Reported measurements

MgSe (Fm-3m, rock salt, 298 K) was studied experimentally, and its standard entropy equals 62.76 J/(mol K).
Cu0.2Tl4.8Te3 (298 K) was studied experimentally, and its standard entropy equals 454 J/(mol K).
As measured, Gd (298 K) is found to have a standard entropy of 68.07 J/(mol K).
HgO (montroydite (red, orthorhombic), 298.15 K) was studied experimentally, and its standard entropy equals 70.29 J/(mol K).
As measured, FeCl2 (298.15 K) is found to have a standard entropy of 117.95 J/(mol K).
As2S3 (monoclinic, 298.15 K) was studied experimentally, and its standard entropy equals 164 J/(mol K).
ZrSiO4 (I41/amd, zircon, 298 K) was studied experimentally, and its standard entropy equals 84 J/(mol K).
Ag7SbS6 (298 K) was studied experimentally, and its standard entropy equals 595.3 J/(mol K).
As measured, ZnCl2 (298 K) is found to have a standard entropy of 111.5 J/(mol K).
As measured, Na2SO4 (III) is found to have a standard entropy of 153.3 J/(mol K).
AgCl (298 K) was studied experimentally, and its standard entropy equals 96.1 J/(mol K).
As measured, Al2SiO5 (andalusite, 298.15 K) is found to have a standard entropy of 93.77 J/(mol K).
As measured, Tb (hexagonal) is found to have a standard entropy of 73 J/(mol K).
Al (298 K) was studied experimentally, and its standard entropy equals 28.46 J/(mol K).
As measured, Ba (Im-3m, bcc, 298.15 K) is found to have a standard entropy of 62.42 J/(mol K).
As measured, C (P63/mmc, graphite, 298 K) is found to have a standard entropy of 5.742 J/(mol K).